| Compound | Forbidden gap (eV) |
|---|---|
| Au3Cu | 0 |
| gold diantimonide (AuSb2) | 0 |